Experimental results

composition, source, electron mobility [cm²/(V s)]
"TiO2 (I41/amd, anatase)", measured, 10
"InN (film, 4e+17 carriers per cm³, n-type, polycrystalline, sputtered from partially nitrided target, Hall)", measured, 1230
"Si (6.8e+15 carriers per cm³, majority carriers, n-type Czochralski, dopant-compensated)", measured, 500
InP (low-field), measured, 5370